| compound | superconducting temperature [K], measured |
|---|---|
| La1.7Ca0.3CuO4 (polycrystal, diamagnetic onset) | 20 |
| Nb0.7Zr0.3 (Im-3m, A2 (bcc)) | 11 |
| Th0.25Y0.75 | 1.8 |
| Bi1.6Pb0.4Sr2CaCu2O8 (Bi-2212) | 98.5 |
| Tl2Ba2CuO6 (Tl-2201) | 92 |
| Be (film, thin film, approximate, depends on deposition temperature) | 8.4 |
| NbN (Fm-3m, film, NaCl type, sputtered) | 17 |
| BaOs4P12 (Im-3, filled skutterudite, bulk transition) | 1.8 |
| HgBa2CuO4 (Hg-1201, oxygen content nominal) | 96 |
| Tl2Ba2Ca2Cu3O10 | 121.5 |
| YMo6S7 (Chevrel) | 6.3 |
| KOs2O6 (defect pyrochlore) | 10 |